Experimental results

Al (heat of atomization, standard state) by measurement -> cohesive energy 78 kcal/mol
RbF by measurement -> cohesive energy 170 kcal/mol
Mo (heat of atomization) by measurement -> cohesive energy 159 kcal/mol
Ag (heat of sublimation, 298 K) by measurement -> cohesive energy 69 kcal/mol
Sr (corrected to 0 K, 0 K) by measurement -> cohesive energy 39 kcal/mol
Ca (enthalpy of formation of gaseous atoms, 298 K) by measurement -> cohesive energy 42 kcal/mol
Tl by measurement -> cohesive energy 43 kcal/mol
Na (bcc, sublimation enthalpy) by measurement -> cohesive energy 26 kcal/mol
Ru (P63/mmc, hcp, enthalpy of vaporisation at 298 K, 298 K) by measurement -> cohesive energy 155 kcal/mol
Au (Fm-3m, fcc, heat of atomization at 25 C, 298 K) by measurement -> cohesive energy 85 kcal/mol
Be (heat of atomization at 300 K, 300 K) by measurement -> cohesive energy 78 kcal/mol
Al (sublimation enthalpy at 25 °C, 298 K) by measurement -> cohesive energy 77 kcal/mol
La (sublimation enthalpy at 25 C, 298 K) by measurement -> cohesive energy 101 kcal/mol
Be by measurement -> cohesive energy 80 kcal/mol
K (298 K) by measurement -> cohesive energy 23 kcal/mol
K by measurement -> cohesive energy 20 kcal/mol
CaBr2 (experimental atomization energy per formula unit) by measurement -> cohesive energy 257 kcal/mol
Nd (sublimation enthalpy at 25 C, 298 K) by measurement -> cohesive energy 77 kcal/mol
B (heat of atomization at 300 K, 300 K) by measurement -> cohesive energy 135 kcal/mol
Be (heat of atomization, 300 K) by measurement -> cohesive energy 78 kcal/mol
Pb (Fm-3m, fcc, heat of sublimation) by measurement -> cohesive energy 47 kcal/mol
Ar (solid) by measurement -> cohesive energy 1.9 kcal/mol
C (graphite, sublimation heat, 298 K) by measurement -> cohesive energy 171 kcal/mol
Cd (P63/mmc, hcp, heat of sublimation at 0 K, 0 K) by measurement -> cohesive energy 27 kcal/mol